composition & method & piezoelectric coefficient e33 [C/m²] \\
\hline
Al0.85Sc0.15N (film, c-axis textured film) & experiment & 2.1 \\
K0.475Na0.475Li0.05Nb0.92Ta0.05Sb0.03O3 (ceramic, poled, with 0.4 wt% CeO2 and 0.4 wt% MnO2 added) & experiment & 11 \\
Bi0.475Na0.4425K0.025Li0.0075Ba0.05TiO3 (ceramic, poled) & experiment & 15 \\
KNbO3 (orthorhombic perovskite, polar axis c, 295 K) & experiment & 4.4 \\